By experiment, one obtains for Mn3(OH)2(B(OH)4)(PO4) (seamanite) a unit cell of a = 7.81 Å, b = 15.11 Å, c = 6.69 Å.
Measurements on K3Na(SO4)2 (aphthitalite, P-3m) yield a unit cell of a = 5.68 Å, c = 7.31 Å.
Measurements on TaN (cubic) yield a unit cell of a = 4.33 Å.
By experiment, one obtains for CeScSi (I4/mmm, Ca2As type) a unit cell of a = 4.29 Å, c = 15.78 Å.
By experiment, one obtains for Nb0.9Zr0.1 (β, arc-melted, quenched from above 1600 C) a unit cell of a = 3.33 Å.
By experiment, one obtains for CsPbBi3Se6 (α) a unit cell of a = 23.56 Å, b = 4.21 Å, c = 13.8 Å.
By experiment, one obtains for MnTiO3 (R-3, ilmenite) a unit cell of a = 5.13 Å.
Measurements on Ca2SiO4 (lime olivine, olivine type) yield a unit cell of a = 5.09 Å, c = 6.78 Å.
By experiment, one obtains for Pb5Bi4S11 (bursaite) a unit cell of a = 13.42 Å, b = 20.37 Å, c = 4.12 Å.
By experiment, one obtains for HgCr2Se4 (Fd-3m, spinel, 298 K) a unit cell of a = 10.75 Å.
By experiment, one obtains for GdCu4Al8 (I4/mmm, CeMn4Al8 type) a unit cell of a = 8.75 Å, c = 5.15 Å.
By experiment, one obtains for NdGaO3 (orthorhombic) a unit cell of a = 5.43 Å, b = 5.5 Å, c = 7.71 Å.